{"formula": "Ir (273 K)", "source": "experimental", "resistivity [μΩ cm]": 4.93}
{"formula": "Ti (P63/mmc, polycrystal, hcp (α), 300 K)", "source": "experimental", "resistivity [μΩ cm]": 44.9}
{"formula": "NiTi (55-Nitinol, near-equiatomic, 298 K)", "source": "experimental", "resistivity [μΩ cm]": 80}
{"formula": "Mg0.9090Al0.0910 (293 K)", "source": "experimental", "resistivity [μΩ cm]": 17.4}